## SnS (film, cubic, chemical bath deposited, highest bath temperature)
Experimental results
optical gap: 1.7 eV

## CuGaS2 (approximate absorption onset, light polarised along c, excitonic edge)
Experimental results
optical gap: 2.5 eV

## MoO3 (film, CVD, annealed at 400 C, crystallised, indirect allowed extrapolation, spectrophotometry)
Experimental results
optical gap: 2.7 eV

## TiO2 (P42/mnm, film, rutile, PLD film on alpha-Al2O3 (0001))
Experimental results
optical gap: 3.0 eV

## BiOBr (powder, diffuse reflectance)
Experimental results
optical gap: 2.9 eV

## CdS (film, 2.8e+19 carriers per cm³, 2% In-doped, n-type)
Experimental results
optical gap: 2.4 eV

## EuO (powder, onset of absorption, ferromagnetic state, diffuse reflection, 20 K)
Experimental results
optical gap: 0.9 eV

## BN (film, absorption edge, stoichiometric film)
Experimental results
optical gap: 5.9 eV